The gap in Mg₂SiO₄ amounts to 8.7 eV. What is the gap of Cu₂ZnSiTe₄? It is 1.47 eV.